composition & method & Knoop hardness [kgf/mm²] \\
\hline
KCl & experiment & 8 \\
OsSbSe (298 K) & experiment & 672 \\
TaN (30 g load) & experiment & 3236 \\
NaCl (rocksalt, along [100]) & experiment & 18.7 \\
InAs (F-43m, zinc-blende) & experiment & 380 \\
SiO2 (quartz, perpendicular to x- and y-cut faces, 500 g load) & experiment & 741 \\
C (diamond) & experiment & 7000 \\
SiO2 & experiment & 820 \\
Ti ((10-10) face, α, 100 g load, long axis of indenter perpendicular to c, crystal B) & experiment & 94.4 \\
B4C (100 g load, typical value) & experiment & 2750 \\
As2S3 (amorphous, glass) & experiment & 180 \\
Be2C (ceramic, hot pressed, 92% dense, 90-96% pure, 298 K) & experiment & 2700 \\
Y3Al5O12 (Ia-3d, garnet, doped with 1.4e20 cm-3 Nd3+, 300 K) & experiment & 1215 \\
SiC (approximate, 99.5% pure green SiC) & experiment & 2600 \\
BiI3 (hexagonal layered, approximate) & experiment & 15 \\
TiO2 (P42/mnm, rutile) & experiment & 880 \\
B4C (ceramic, 2 kg load) & experiment & 2066 \\
Mo2C (ceramic, 500 g load, hot pressed, 95.55% dense, 298 K) & experiment & 1380 \\
C (Fd-3m, diamond, 100 g load, typical value) & experiment & 7000 \\
CaF2 (fluorite, 100 g load) & experiment & 163 \\
HfN (film, activated reactive evaporation coating on stainless steel, deposited at 550 C) & experiment & 2420 \\
SiC (beta, CVD, 500 g load) & experiment & 2540 \\
AlSb (F-43m, zincblende) & experiment & 360 \\
SiO2 (amorphous) & experiment & 635 \\